Laboratory data

Researchers measured LiRhO2 (F4132) and found that its unit cell is a = 8.41 Å.